Values from experiment

As measured, InSb (F-43m, zincblende, 300 K) is found to have a Debye temperature of 210 K.
As measured, Sn (Fd-3m, grey, approximate value) is found to have a Debye temperature of 260 K.
As measured, Sc3In (P63/mmc, DO19, elastic) is found to have a Debye temperature of 343 K.
As measured, CaF2 (limit T to 0 K, calorimetric) is found to have a Debye temperature of 508 K.
As measured, Y (hexagonal) is found to have a Debye temperature of 214 K.
KBr (limit T to 0 K, calorimetric) was studied experimentally, and its Debye temperature equals 173 K.
As measured, KCl (Fm-3m, NaCl structure, from room-temperature elastic constants, elastic, 298 K) is found to have a Debye temperature of 236 K.
Cu (approximate high-temperature limit, calorimetric) was studied experimentally, and its Debye temperature equals 339 K.
As measured, ZnTe (F-43m, sphalerite, 293 K) is found to have a Debye temperature of 204 K.
As measured, Ni (from integration over measured phonon spectrum) is found to have a Debye temperature of 384 K.
AgBr (Fm-3m, rock salt, Hill average of single-crystal constants, elastic, 298 K) was studied experimentally, and its Debye temperature equals 137 K.
Tl2SnTe5 was studied experimentally, and its Debye temperature equals 160 K.
As measured, Sc (hex, low-temperature value) is found to have a Debye temperature of 359 K.
As measured, ZnS (β) is found to have a Debye temperature of 340 K.
As measured, KI (Fm-3m, rocksalt, harmonic high-temperature limit, calorimetric) is found to have a Debye temperature of 163 K.
Pb (fit at T near theta/2, calorimetric) was studied experimentally, and its Debye temperature equals 85 K.